Experimental results

As measured, La2Te3 (298 K) is found to have a formation enthalpy of -188 kcal/mol.
As measured, B2(OH)4 (298 K) is found to have a formation enthalpy of -336 kcal/mol.
CaTiO3 was studied experimentally, and its formation enthalpy equals -397 kcal/mol.
CsBr (Pm-3m, CsCl type, 298 K) was studied experimentally, and its formation enthalpy equals -94 kcal/mol.